Values from experiment

La0.225Y0.135Ca0.64MnO3 (polycrystal, orthorhombic) | experimental | unit cell a = 5.353 Å, b = 5.37 Å, c = 7.563 Å
TaC (Fm-3m, NaCl type (B1)) | experimental | unit cell a = 4.446 Å
Sr(Cr0.5U0.5)O3 (Fm-3m, (NH4)3FeF6 type) | experimental | unit cell a = 8.09 Å
RbC48 (stage 4, two-layer repeat) | experimental | unit cell c = 31.56 Å
ZnPS3 (monoclinic) | experimental | unit cell c = 6.721 Å
Mg5.53Fe1.47Si8O22(OH)2 (anthophyllite) | experimental | unit cell a = 18.56 Å, b = 18.013 Å, c = 5.282 Å
Bi2Fe4O9 (powder, secondary phase, calcined at 860 C) | experimental | unit cell a = 7.953 Å, b = 8.434 Å, c = 5.993 Å
O2PtF6 (Ia-3, powder, cubic) | experimental | unit cell a = 10.032 Å